Reported measurements

- GaP (F-43m, zincblende, shallow donor, Ga site, for Ge): defect level below the conduction band (experimental) 0.204 eV
- Si (arsenic-vacancy complex, after electron irradiation, for As-V): defect level below the conduction band (experimental) 0.47 eV
- Si (donor, neutral pair, for S pair): defect level below the conduction band (experimental) 0.18 eV
- ZnO (E4 level, tentative assignment, double donor 2+/+ transition, for O vacancy): defect level below the conduction band (experimental) 0.54 eV
- GaAs (donor on Ga site, for Ge): defect level below the conduction band (experimental) 0.006 eV
- Si (donor, substitutional, for P): defect level below the conduction band (experimental) 0.05 eV
- GaAs (film, metastable deep center, one of three levels, N-doped chloride VPE layer, for N-related complex): defect level below the conduction band (experimental) 0.41 eV
- GaAs (bent undoped n-type crystal, tentative assignment to dislocations, for partial dislocation): defect level below the conduction band (experimental) 0.7 eV
- Si (double donor, 0/+ transition, average over thermal donor species, Czochralski Si, for oxygen-related thermal donor): defect level below the conduction band (experimental) 0.07 eV
- Si (donor, interstitial, for Li): defect level below the conduction band (experimental) 0.033 eV
- Si (donor (0/+), interstitial, for Cr): defect level below the conduction band (experimental) 0.22 eV
- ZnO (P63mc, wurtzite, donor, first ionisation, for Zn interstitial): defect level below the conduction band (experimental) 0.05 eV
- RbBr (thermal ionization energy of F' centre, from thermal lifetime, for F' centre (anion vacancy with two electrons)): defect level below the conduction band (experimental) 0.14 eV
- Si (acceptor, for Hg): defect level below the conduction band (experimental) 0.31 eV
- Si (acceptor (tentative), for cobalt-hydrogen complex CoHx): defect level below the conduction band (experimental) 0.26 eV
- Si (donor, electron trap, for oxygen thermal donor): defect level below the conduction band (experimental) 0.07 eV
- GaN (donor, tentative assignment, electron-irradiated, for N vacancy): defect level below the conduction band (experimental) 0.06 eV
- NaCl (donor, thermal dissociation energy W from exp(-W/2kT), additively coloured crystal, for F centre): defect level below the conduction band (experimental) 1.9 eV
- SiC (P63mc, 4H, donor, nitrogen concentration about 6e16 cm-3, for N): defect level below the conduction band (experimental) 0.033 eV
- InP (acceptor, most probable value, for Fe): defect level below the conduction band (experimental) 0.58 eV
- Si (interstitial, E2 level, for V): defect level below the conduction band (experimental) 0.43 eV
- Si (acceptor, substitutional Au, interstitial Mn, for Au-Mn pair): defect level below the conduction band (experimental) 0.24 eV
- ZnS (donor, Zn site, for In): defect level below the conduction band (experimental) 0.5 eV
- C (Fd-3m, diamond, donor, activation energy, for P): defect level below the conduction band (experimental) 0.57 eV